Values from experiment

Q: What magnetic order has been measured for CeRhGe (Pnma, TiNiSi type)?
A: antiferromagnetic.

Task: give the experimental result for TbAl2 (Fd-3m, C15).
Answer: magnetic order ferromagnetic

Task: give the experimental result for Fe2(PO4)O (Pnma, powder, α).
Answer: magnetic order antiferromagnetic

Q: What magnetic order has been measured for Ni (cubic)?
A: ferromagnetic.

Q: What magnetic order has been measured for Rb2FeCl5(H2O) (orthorhombic)?
A: antiferromagnetic.

Q: What magnetic order has been measured for La0.7Ca0.3MnO3 (film, epitaxial film 170 nm thick on LaAlO3)?
A: ferromagnetic.

Task: give the experimental result for SmZn2 (Imma, KHg2 type).
Answer: magnetic order antiferromagnetic

Q: What magnetic order has been measured for MnPS3 (Néel-type, below Néel temperature)?
A: antiferromagnetic.